- Fe5C2 (χ, against α-Fe; site with largest field, for Fe, 298 K): isomer shift (experimental) 0.35 mm/s
- FeSb2 (Pnnm, löllingite, against metallic iron, for Fe): isomer shift (experimental) 0.455 mm/s
- IF5 (against ZnTe, 127I scale, for I): isomer shift (experimental) -1.34 mm/s
- Fe2F5(H2O)2 (Fe2+ site, relative to metallic iron at RT, for Fe, 80 K): isomer shift (experimental) 1.45 mm/s